When PbO2 (III) is measured, the bulk modulus is 223 GPa.
When Co2SiO4 (Pnma, olivine, adiabatic, 298 K) is measured, the bulk modulus is 148 GPa.